Experimental results

compound, source, static permittivity
"Si (at 1 MHz, 11 K)", experimental, 11.7
"Al2O3 (film, anodised film, typical value)", experimental, 8.5
"LiNbO3 (clamped, congruent, doped 0.625 mol% ZrO2, in the basal plane, 298 K)", experimental, 61
"CaCO3 (aragonite, along c)", experimental, 7.7
"SiC (α, wurtzite type)", experimental, 10.2
"Al2O3 (ceramic, at 2460 MHz, sintered, density 3.85 g/cm3, 295 K)", experimental, 9.06
"SiO2 (amorphous, film, thermally grown gate dielectric)", experimental, 3.9
"TiO2 (P42/mnm, rutile)", experimental, 104
"CaMg(CO3)2 (dolomite, radio frequency, along c)", experimental, 6.11
"Y2Ba0.7Sr0.3ZnO5 (ceramic, microwave frequency)", experimental, 16.7
"SbSI (polycrystal, free (constant stress), polar axes aligned, along c, 273 K)", experimental, 2200
"CaCO3 (1 to 10 kHz, along c, 293 K)", experimental, 8